- Na2Sn (298 K): formation enthalpy (experimental) -14 kcal/mol
- K2Cr2O7 (291 K): formation enthalpy (experimental) -488 kcal/mol
- Be3N2 (298 K): formation enthalpy (experimental) -136 kcal/mol
- K2S(H2O)2 (298 K): formation enthalpy (experimental) -243 kcal/mol
- WSi2 (tetragonal): formation enthalpy (experimental) -22 kcal/mol
- Pd(CN)2: formation enthalpy (experimental) 53 kcal/mol
- P4O10 (relative to white phosphorus, 298 K): formation enthalpy (experimental) -713 kcal/mol
- Rb2CrO4 (298 K): formation enthalpy (experimental) -338 kcal/mol
- TaC (cubic face-centered): formation enthalpy (experimental) -34 kcal/mol
- HfCl4 (298 K): formation enthalpy (experimental) -237 kcal/mol
- Ni3P (298 K): formation enthalpy (experimental) -53 kcal/mol
- PrO2 (298 K): formation enthalpy (experimental) -234 kcal/mol
- Ni2SiO4 (from 800-1100 C equilibria, heat capacity assumed equal to Fe2SiO4, 298 K): formation enthalpy (experimental) -329 kcal/mol
- Na3CrCl6: formation enthalpy (experimental) -416 kcal/mol
- CrF2 (298 K): formation enthalpy (experimental) -181 kcal/mol
- Co9S8 (298 K): formation enthalpy (experimental) -192 kcal/mol
- LiAlSi2O6 (β-spodumene): formation enthalpy (experimental) -723 kcal/mol
- CsTiCl3: formation enthalpy (experimental) -246 kcal/mol
- Cd2Na (298 K): formation enthalpy (experimental) -8.5 kcal/mol
- Na2CO3 (291 K): formation enthalpy (experimental) -270 kcal/mol
- PbCl2: formation enthalpy (experimental) -85 kcal/mol
- ZnFe2O4 (298 K): formation enthalpy (experimental) -280 kcal/mol
- FeTe2 (298 K): formation enthalpy (experimental) -17 kcal/mol
- TiB2 (298 K): formation enthalpy (experimental) -76 kcal/mol